Li2B4O7 | measured | heat of fusion 120.5 kJ/mol
La (γ) | measured | heat of fusion 6.2 kJ/mol
Ca(BO2)2 | measured | heat of fusion 74.1 kJ/mol
SnO | measured | heat of fusion 26.8 kJ/mol
SiO2 | measured | heat of fusion 9.6 kJ/mol
COCl2 | measured | heat of fusion 5.74 kJ/mol
PuBr3 | measured | heat of fusion 58.6 kJ/mol
Sm | measured | heat of fusion 8.92 kJ/mol
NO (solid) | measured | heat of fusion 2.301 kJ/mol
Sb2O3 | measured | heat of fusion 54.4 kJ/mol
Bi (R-3m, rhombohedral) | measured | heat of fusion 10.48 kJ/mol
TlCl | measured | heat of fusion 15.899 kJ/mol
Hg (solid) | measured | heat of fusion 2.38 kJ/mol
AsF3 | measured | heat of fusion 10 kJ/mol
Ne (solid, isotope 20Ne) | measured | heat of fusion 0.331 kJ/mol
Ni (Fm-3m, A1) | measured | heat of fusion 17.5 kJ/mol
Li (bcc) | measured | heat of fusion 3 kJ/mol
Sr (γ) | measured | heat of fusion 7.431 kJ/mol
CsBr | measured | heat of fusion 24 kJ/mol
UO2 | measured | heat of fusion 74.8 kJ/mol
ReOF4 | measured | heat of fusion 13.51 kJ/mol
Eu (bcc) | measured | heat of fusion 9.1 kJ/mol
FeS (cubic) | measured | heat of fusion 32.34 kJ/mol
Hg2I2 | measured | heat of fusion 27.8 kJ/mol